ErBa2Cu3O6.82 (orthorhombic, as prepared under 1 atm O2) | measured | unit cell a = 3.815 Å, b = 3.885 Å, c = 11.659 Å
Ag0.167TiS2 (P-3m1, powder, stage II, 150 K) | measured | unit cell a = 3.408 Å, c = 12.056 Å